Experimental results

NiBr2 | lab-measured | melting point 965 °C
Rh (fcc) | lab-measured | melting point 1970 °C
Nb | lab-measured | melting point 2500 °C
RuB2 (incongruent (peritectic)) | lab-measured | melting point 1600 °C
Fe(NO3)3(H2O)9 (monoclinic) | lab-measured | melting point 47 °C
B (β-rhombohedral) | lab-measured | melting point 2090 °C
LaS (cubic) | lab-measured | melting point 2300 °C
CuCl | lab-measured | melting point 434 °C
Na2ZrF6 (α, incongruent) | lab-measured | melting point 544 °C
CsAlSi2O6 (pollucite) | lab-measured | melting point 1900 °C
MnTe2 (Pa-3, pyrite, incongruent (peritectic)) | lab-measured | melting point 730 °C
Ti (purity above 99%) | lab-measured | melting point 1670 °C
TmBr3 | lab-measured | melting point 952 °C
Rb2TeCl6 | lab-measured | melting point 670 °C
BiF5 | lab-measured | melting point 151 °C
Ga2S3 (Cc, monoclinic, wurtzite superstructure) | lab-measured | melting point 1090 °C